Values from experiment

Q: What transverse speed of sound has been measured for Mg1.7Fe0.22SiH0.16O4 (Fd-3m, ringwoodite, hydrous, about 1 wt% H2O; isotropic average from moduli, 298 K)?
A: 5.3 km/s.

Task: give the experimental result for LiNbO3 (along 163° rotated Y).
Answer: transverse speed of sound 4.6 km/s

Q: What transverse speed of sound has been measured for NaBi(MoO4)2 (I41/a, scheelite type, polarised along [010], along [101])?
A: 2.1 km/s.

Task: give the experimental result for Ge (polarized along [1-10], along [110], 293 K).
Answer: transverse speed of sound 2.8 km/s

Task: give the experimental result for KBr (polarized along [1-10], along [110], 293 K).
Answer: transverse speed of sound 2.3 km/s

Q: What transverse speed of sound has been measured for Mg2SiO4 (forsterite, displacement along [010], along [100])?
A: 5 km/s.

Q: What transverse speed of sound has been measured for Mg3Al2Si3O12 (Ia-3d, pyrope, Voigt-Reuss-Hill average, 298 K)?
A: 5 km/s.

Task: give the experimental result for CaGeO3 (polycrystal, garnet, sample density 4.35 g/cm3).
Answer: transverse speed of sound 3.9 km/s